Reported measurements

Se (along c, 273.2 K) was studied experimentally, and its thermal conductivity equals 4.8 W/(m K).
As measured, Nb (normal state; typical value, depends on purity and specimen size, 1 K) is found to have a thermal conductivity of 25 W/(m K).
As measured, Ni (1473 K) is found to have a thermal conductivity of 81.9 W/(m K).
S (297 K) was studied experimentally, and its thermal conductivity equals 0.28 W/(m K).